Task: give the experimental result for H2Nd2(H2O)12UMo12O42(H2O)12.
Answer: unit cell a = 24.225 Å, c = 10.982 Å